Reported measurements

[experimental] IrP2 (arsenopyrite, 298 K): unit cell = a = 5.746 Å